Measurements on TlBr (cubic) yield a density of 7.5 g/cm³.

By experiment, one obtains for C (hexagonal, 293 K) a density of 2.3 g/cm³.

By experiment, one obtains for PbS (1388 K) a density of 7.1 g/cm³.

Measurements on Nd2O2SO4 yield a density of 6.1 g/cm³.